Measured properties

As measured, TlBa2Ca2Cu3O9 (ceramic, 1223, maximum, quenched in nitrogen, oxygen loss about 0.025 per formula) is found to have a superconducting temperature of 120 K. Mo3Os (Pm-3n, A15) was studied experimentally, and its superconducting temperature equals 12 K. As measured, LiTi2O4 (Fd-3m, spinel) is found to have a superconducting temperature of 13 K. As measured, Mo6Te6I2 (R-3, Chevrel) is found to have a superconducting temperature of 2.6 K. Li0.30WO3 (hexagonal) was studied experimentally, and its superconducting temperature equals 2.2 K. As measured, YBa2Cu3O7 (film, orthorhombic perovskite (123), on stabilised ZrO2 substrate, oxygen content about 7) is found to have a superconducting temperature of 85 K. As measured, Ti3Sb (Pm-3n, A15) is found to have a superconducting temperature of 5.8 K. ThFeAsN (P4/nmm, undoped) was studied experimentally, and its superconducting temperature equals 30 K. Rb3C60 (fcc) was studied experimentally, and its superconducting temperature equals 30 K. As measured, CoLu3 is found to have a superconducting temperature of 0.35 K. TmIr4B4 (CeCo4B4 type) was studied experimentally, and its superconducting temperature equals 1.5 K. Sm0.95La0.05O0.85F0.15FeAs was studied experimentally, and its superconducting temperature equals 57 K. As measured, Y2Ba5Cu9O19 (Pmm2, maximum Tc, oxygen content 19-δ) is found to have a superconducting temperature of 94 K. As measured, La1.91Ba0.09CuO4 (approximate) is found to have a superconducting temperature of 32 K. Hg0.6Pb0.4Ba2Ca2Cu3O8 (tetragonal) was studied experimentally, and its superconducting temperature equals 120 K. As measured, TlBa2Ca3Cu4O11 (approximate value) is found to have a superconducting temperature of 125 K.